{"formula": "Ca2CrReO6 (B-site ordered perovskite)", "source": "experimental", "Curie temperature [K]": 360}
{"formula": "Na2NiFeF7 (weberite type)", "source": "experimental", "Curie temperature [K]": 90}